Experiments find that Mg (cph, 273 to 373 K) has a heat capacity of 25.03 J/(mol K).